Values from experiment

Experiments find that Zn2In2S5 (hexagonal, fundamental absorption edge, 77 K) has an optical gap of 2.65 eV. Experiments find that Ga0.19Zn0.81N0.19O0.81 has an optical gap of 2.37 eV. Experiments find that TiO2 (I41/amd, film, anatase, sputtered, grown at 400 C) has an optical gap of 3.2 eV. Experiment gives Ge17Te68In15 (film, transmission, 298 K) an optical gap of 0.61 eV. Experiment gives AgGaGeS2Se2 (150 K) an optical gap of 2.48 eV. Experiments find that ZnO (powder, Kubelka-Munk analysis, UV-vis diffuse reflectance, 298 K) has an optical gap of 3.27 eV. Experiments find that Na0.5Bi0.5TiO3 (ceramic, UV-visible) has an optical gap of 3.03 eV. Experiment gives SnS (film, orthorhombic, indirect, chemical bath deposited) an optical gap of 1.1 eV.